## Te (hexagonal)
Measured results
density: 6.23 g/cm³

## TaB2 (given as specific gravity)
Measured results
density: 12.5 g/cm³

## Sn5Br4F6 (Pnma)
Measured results
density: 4.66 g/cm³

## Pb2(UO2)5O6(OH)2(H2O)4 (sayrite)
Measured results
density: 6.76 g/cm³

## KAlSi2O6 (I41/a, leucite, tetragonal, from cell volume)
Measured results
density: 2.461 g/cm³

## Ba (293 K)
Measured results
density: 3.595 g/cm³

## NaBF4 (orthorhombic crystals, 298 K)
Measured results
density: 2.47 g/cm³

## NaCaB5O9(H2O)8 (ulexite, artificial material)
Measured results
density: 1.9555 g/cm³

## MnAl2O4 (Fd-3m, spinel)
Measured results
density: 4.08 g/cm³

## Cu2O (Pn-3m, cuprite, approximate specific gravity of mineral)
Measured results
density: 6 g/cm³

## Ag4SeS (aguilarite, 298 K)
Measured results
density: 7.586 g/cm³

## Sc2PbSe4 (orthorhombic, calculated from X-ray cell)
Measured results
density: 5.9808 g/cm³

## Co8As3O16 (R-3m, cobalt aerugite)
Measured results
density: 5.32 g/cm³

## Ir
Measured results
density: 23 g/cm³

## (NH4)2B4O7(H2O)4 (monoclinic)
Measured results
density: 1.58 g/cm³

## TiO (Fm-3m, B1, 298 K)
Measured results
density: 4.98 g/cm³

## CdSeO4(H2O)2 (orthorhombic, 298 K)
Measured results
density: 3.63 g/cm³

## ZrN (cubic, 293 K)
Measured results
density: 7.3 g/cm³

## Ba2Mg2Fe12O22 (Y-type, X-ray density)
Measured results
density: 5.14 g/cm³

## NaNd(SO4)2 (P-1)
Measured results
density: 3.85 g/cm³

## Sn (300 K)
Measured results
density: 7.279 g/cm³

## Mg2Si (Fm-3m, antifluorite)
Measured results
density: 2 g/cm³

## Ta (polycrystal, machined from rod, 99.78% Ta)
Measured results
density: 16.66 g/cm³

## NH4Cl (Pm-3m, 298 K)
Measured results
density: 1.536 g/cm³

## AlO(OH) (Pnma, diaspore, measured specific gravity)
Measured results
density: 3.4 g/cm³

## Ca2ThSi8O20 (amorphous, ekanite, metamict natural mineral)
Measured results
density: 3.28 g/cm³

## CaSO4(H2O)0.5
Measured results
density: 2.7 g/cm³

## ZrSi2 (Cmcm, C49)
Measured results
density: 4.9 g/cm³

## EuSi2
Measured results
density: 5.52 g/cm³

## K3As (P63/mmc, hexagonal, calculated density)
Measured results
density: 2.14 g/cm³

## MnSO4(H2O)7 (P21/c)
Measured results
density: 1.846 g/cm³

## Pd3Pb2Se2 (calculated from X-ray cell)
Measured results
density: 10.131 g/cm³